composition & method & Néel temperature [K] \\
\hline
PuBe13 (Fm-3c, NaZn13 type) & experiment & 11.5 \\